Laboratory data

- ErNi2B2C: Néel temperature (experimental) 6.5 K
- NdBa2Cu3O6.3 (powder, Nd sublattice ordering, Cu also ordered): Néel temperature (experimental) 1.5 K
- CeRu2SiGe: Néel temperature (experimental) 9.2 K
- Dy2NiGe3 (polycrystal, AlB2-derived hexagonal): Néel temperature (experimental) 4.2 K
- Ni2MnAl (B2/L21): Néel temperature (experimental) 300 K
- SrFeO3 (perovskite): Néel temperature (experimental) 134 K
- SmMnO3 (perovskite): Néel temperature (experimental) 60 K
- MnCl2: Néel temperature (experimental) 2 K
- NaPrMnWO6 (P21, highest of three magnetic transitions): Néel temperature (experimental) 11 K
- FeCl2 (hexagonal layer): Néel temperature (experimental) 24 K
- Mn3Ge: Néel temperature (experimental) 360 K
- CeAl2 (approximate): Néel temperature (experimental) 3.5 K
- TiFe2 (P63/mmc, hexagonal Laves, MgZn2 type, Ti-rich side): Néel temperature (experimental) 275 K
- Sm (α (rhombohedral), hexagonal sites): Néel temperature (experimental) 109 K
- LaFeAsO (Fe sublattice ordering, undoped parent): Néel temperature (experimental) 137 K
- Cr0.92Mo0.08 (approximate): Néel temperature (experimental) 175 K